compound, source, quadrupole splitting [mm/s]
"CsSn2Br5 (for Sn, 80 K)", lab-measured, 0.82
"GdRh6Al6 (I4/mmm, ThMn12 type, for Gd)", lab-measured, 0.95
"SnO (blue-black, for Sn, 298 K)", lab-measured, 1.34
"BaFe10Mn2O19 (powder, hexaferrite, 12k site, component 1, magnetic sextet, for Fe, 300 K)", lab-measured, 0.39
"TbRhSn (P-62m, Fe2P type, total splitting eqQ/2, for Sn, 295 K)", lab-measured, 0.63
"YSr2Cu2.78Fe0.01(SO4)0.21O7 (Pmmm, polycrystal, species C, quasi-octahedral Cu(2) site, for Fe, 298 K)", lab-measured, 0.45
"H4Fe(CN)6 (anhydrous, for Fe, 292 K)", lab-measured, 0.28
"Fe0.958C0.042 (martensite, Fe without nn or nnn C, for Fe, 298 K)", lab-measured, 0.1
XeO2F(SbF6) (for Xe), lab-measured, 13.6
(XeF3)(Sb2F11) (for Xe), lab-measured, 39.6
"FeO (for Fe, 295 K)", lab-measured, 0.8
"FeF2 (P42/mnm, rutile, for Fe, 692 K)", lab-measured, 1.7
"Cu0.91Fe0.09O (powder, monoclinic, doublet D2, Fe3+ site, crystallites about 37-40 nm, for Fe, 298 K)", lab-measured, 0.49
"SnBrF (for Sn, 80 K)", lab-measured, 0.96
"Fe7C3 (film, magnetically split sextet; site with 229 kOe, for Fe, 298 K)", lab-measured, 0.32
"Sr0.7Nd0.3Fe11.7Co0.3O19 (P63/mmc, powder, magnetoplumbite, 2a site, for Fe, 298 K)", lab-measured, 0.03